Experimental results

CaAl2Si6O16(H2O)4 (powder, yugawaralite) by measurement -> unit cell a = 6.73 Å, b = 14.01 Å, c = 10.06 Å
Al7.5Cu4Li (TB (CaF2 type)) by measurement -> unit cell a = 5.83 Å